Ce3Al has a gap of 0 eV. It is a metal.

Ce7Rh3 has no gap: it is a metal.

The gap of CeAl2Ga2 is 0 eV, as it is metallic.

Cerium monosilicide (CeSi) has a gap of 0 eV. It is a metal.

CePtSi2 is a metal, with no gap.

Consider CeRu4P12, which has a gap of 0.08 eV.